Measured properties

As measured, Pu is found to have a Debye temperature of 150 K.
Co (from measurements near half the Debye temperature) was studied experimentally, and its Debye temperature equals 440 K.
KCl (calorimetric) was studied experimentally, and its Debye temperature equals 218 K.
As measured, K (approximate value) is found to have a Debye temperature of 90 K.